Laboratory data

Experiments find that In2O3 (3d5/2, C 1s set at 284.9 eV, for In) has a core-level binding energy of 444.3 eV. Experiment gives SiC (P63mc, (0001) face, 4H, Si 2p, relative to valence band maximum, not Fermi level, for Si) a core-level binding energy of 99.34 eV. Experiment gives Si (2s, for Si) a core-level binding energy of 150.3 eV. Experiment gives MnMoO4 (powder, 3d3/2, after use as methane oxidation catalyst, for Mo) a core-level binding energy of 234.91 eV. Experiments find that MoS2 (1T, 3d5/2, approximate, for Mo) has a core-level binding energy of 228.1 eV. Experiments find that Ba (3d3/2, for Ba) has a core-level binding energy of 795.5 eV. Experiments find that Cu (2p3/2, calibration reference, for Cu) has a core-level binding energy of 932.62 eV. Experiments find that CsCl (4p3/2, for Cs) has a core-level binding energy of 158.3 eV. Experiment gives BeF2 (F 1s, for F) a core-level binding energy of 686.1 eV. Experiments find that FeTi (3p3/2, relative to Fermi level, for Fe) has a core-level binding energy of 53.1 eV. Experiment gives Au (4f7/2, relative to Fermi level, for Au) a core-level binding energy of 84.07 eV. Experiments find that YBa2Cu3O6.95 (orthorhombic, 4p, relative to Fermi level, for Y) has a core-level binding energy of 24 eV. Experiments find that Co30Cr20Ni20Mo20Ti10 (film, 2p1/2, C 1s set to 284.6 eV, for Co) has a core-level binding energy of 793.29 eV. Experiment gives Os (N1 (4s), for Os) a core-level binding energy of 655 eV. Experiments find that TiO2 (film, Ti 2p main peak, photon energy 600 eV, relative to Fermi level, for Ti) has a core-level binding energy of 459.5 eV. Experiments find that Ni (film, 2p, metallic Ni peak, for Ni) has a core-level binding energy of 852.9 eV.